## CeTiO3 (G-type)
Experimental results
magnetic order: antiferromagnetic

## CePtGe
Experimental results
magnetic order: antiferromagnetic

## YMnO3 (P63cm, hexagonal, A-type, non-collinear triangular Mn spins)
Experimental results
magnetic order: antiferromagnetic

## TmB2C2
Experimental results
magnetic order: antiferromagnetic

## MgCr2O4
Experimental results
magnetic order: antiferromagnetic

## NH4NiCl3
Experimental results
magnetic order: antiferromagnetic

## HoCo2Si2 (I4/mmm, polycrystal, ThCr2Si2 type)
Experimental results
magnetic order: antiferromagnetic

## Nd2Fe11.96Si2.04B (P42/mnm)
Experimental results
magnetic order: ferromagnetic

## LiVGe2O6 (monoclinic pyroxene)
Experimental results
magnetic order: antiferromagnetic

## TbPd2Si2
Experimental results
magnetic order: antiferromagnetic

## UCo2Ge2 (I4/mmm, ThCr2Si2 type, low-temperature modification)
Experimental results
magnetic order: antiferromagnetic

## Nd (fcc)
Experimental results
magnetic order: ferromagnetic